Laboratory data

When ZrW2O8 (γ (orthorhombic), high-pressure phase quenched to ambient, 20 to 300 K) is measured, the linear thermal expansion coefficient is -1 10⁻⁶/K.

Researchers measured ZnF2 (P42/mnm, rutile, along c, 723 K) and found that its linear thermal expansion coefficient is 19 10⁻⁶/K.

When Cu (at 273 or 293 K) is measured, the linear thermal expansion coefficient is 17 10⁻⁶/K.

When Cu3Au (Cu3Au I, ordered, 293 K) is measured, the linear thermal expansion coefficient is 16 10⁻⁶/K.

When Sb (R-3m, A7, in the basal plane) is measured, the linear thermal expansion coefficient is 8.4 10⁻⁶/K.

When Al2O3 (sapphire) is measured, the linear thermal expansion coefficient is 7 10⁻⁶/K.

Researchers measured SiC (ceramic, α, pressureless sintered, about 96-99% dense, with sintering additives, 293 to 373 K) and found that its linear thermal expansion coefficient is 3 10⁻⁶/K.

When Zr2O(PO4)2 (α, along b) is measured, the linear thermal expansion coefficient is -1.1 10⁻⁶/K.

Researchers measured LiN2H5SO4 (β, orthorhombic, along c, 298 K) and found that its linear thermal expansion coefficient is 43 10⁻⁶/K.

When CrSi2 is measured, the linear thermal expansion coefficient is 13 10⁻⁶/K.

Researchers measured TiO2 (298 to 1273 K) and found that its linear thermal expansion coefficient is 7.2 10⁻⁶/K.

Researchers measured Si3N4 (ceramic, β, hot-pressed, 293 to 1273 K) and found that its linear thermal expansion coefficient is 2.6 10⁻⁶/K.